{"formula": "PbS (Fm-3m, halite, 0 K)", "source": "measured", "band gap [eV]": 0.28}
{"formula": "FeSi (P213, B20, approximate value, low-temperature ground state, photoelectron spectroscopy)", "source": "measured", "band gap [eV]": 0.06}
{"formula": "Sr2ZnGe2OS6 (tetragonal)", "source": "measured", "band gap [eV]": 3.3}
{"formula": "LiCl (Fm-3m, rock-salt, approximate)", "source": "measured", "band gap [eV]": 9.5}
{"formula": "In0.06Ga0.94As0.71P0.29 (polycrystal, 1e+17 carriers per cm³, direct, n-type Te-doped, cathodoluminescence, 300 K)", "source": "measured", "band gap [eV]": 1.69}
{"formula": "TlBr (indirect)", "source": "measured", "band gap [eV]": 2.66}
{"formula": "MgO (Fm-3m, rocksalt, approximate value)", "source": "measured", "band gap [eV]": 7.5}
{"formula": "MoSe2 (sum of electron and hole Schottky barriers, thin-body transistor channel, ambipolar FET subthreshold current)", "source": "measured", "band gap [eV]": 1.04}
{"formula": "ZnO (P63mc, wurtzite, direct, 4 K)", "source": "measured", "band gap [eV]": 3.44}
{"formula": "SrZnSiSe4 (orthorhombic)", "source": "measured", "band gap [eV]": 1.93}
{"formula": "GaP (zincblende)", "source": "measured", "band gap [eV]": 2.26}
{"formula": "GaAs0.95Sb0.05 (polycrystal, optical, 300 K)", "source": "measured", "band gap [eV]": 1.3}
{"formula": "CuSCN (p-type)", "source": "measured", "band gap [eV]": 3.4}
{"formula": "PbTe (Fm-3m, halite, 300 K)", "source": "measured", "band gap [eV]": 0.29}
{"formula": "Te (hexagonal, 298 K)", "source": "measured", "band gap [eV]": 0.3}
{"formula": "In2S3 (film, 50 nm thick, atomic layer deposited at 210 C)", "source": "measured", "band gap [eV]": 2.7}
{"formula": "RbPbBi3Se6 (hexagonal)", "source": "measured", "band gap [eV]": 0.71}
{"formula": "ZnSe (F-43m, zincblende, direct, 0 K)", "source": "measured", "band gap [eV]": 2.8}
{"formula": "AgAsS2", "source": "measured", "band gap [eV]": 1.95}
{"formula": "CdSe (E perpendicular to c, photoconductivity, 298 K)", "source": "measured", "band gap [eV]": 1.71}
{"formula": "InN (P63mc, wurtzite, direct, 0 K)", "source": "measured", "band gap [eV]": 0.69}
{"formula": "Cu2FeSnS4 (film, wurtzite)", "source": "measured", "band gap [eV]": 1.34}
{"formula": "GaAs (direct, approximate, 300 K)", "source": "measured", "band gap [eV]": 1.4}
{"formula": "CeFe4P12 (Im-3, filled skutterudite, NMR)", "source": "measured", "band gap [eV]": 0.1}
{"formula": "Pb13CuSb7S24 (meneghinite)", "source": "measured", "band gap [eV]": 1.4}
{"formula": "TlInSe2 (indirect)", "source": "measured", "band gap [eV]": 1.21}
{"formula": "Zn0.54Mg0.46O (film, hexagonal)", "source": "measured", "band gap [eV]": 4.2}
{"formula": "BP (F-43m, zinc blende, indirect, electroluminescence, 298 K)", "source": "measured", "band gap [eV]": 1.97}
{"formula": "CoSb3 (Im-3, skutterudite)", "source": "measured", "band gap [eV]": 0.03}
{"formula": "SiO2 (amorphous, film, thick thermal oxide)", "source": "measured", "band gap [eV]": 8.8}
{"formula": "InN (P63mc, wurtzite, approximate intrinsic gap, without Burstein-Moss shift)", "source": "measured", "band gap [eV]": 0.7}
{"formula": "CuAlSe2 (I-42d, chalcopyrite)", "source": "measured", "band gap [eV]": 2.5}